composition	heat capacity (experimental) [J/(mol K)]
S (rhombic, mean over 0-100 C, 273 to 373 K)	23.1
Cs (Im-3m, bcc, 298 K)	32.2
YH2 (301.83 K)	34.89
MnO2 (pyrolusite, 293.95 K)	56.7
SiO2 (amorphous, 300 K)	43.2
MoCl5 (298 K)	155.6
Ag2SO4 (Fddd, orthorhombic, 298 K)	131.4
PuC0.84 (300 K)	47.09
Mg (300 K)	25
C (P63/mmc, graphite, 298.15 K)	8.51
Ho2O3 (Ia-3, 298 K)	115
Si (diamond cubic, 298 K)	19
P (red IV, 298 K)	21.26
C (graphite, 291 K)	8.04
Fe2O3 (297 K)	107
Cr (Im-3m, bcc, 293 K)	23.93
C (graphite, 298 K)	8.64
W (298 K)	24.69
As (gray, 298.15 K)	25
MnO2 (298 K)	54.1
Sr5Nb4O15 (298.15 K)	477.2
TiN (δ, 298.15 K)	37.1
UO2(NO3)2(H2O)2 (298.15 K)	278
PbO (litharge, mean over range, 273 to 373 K)	49.2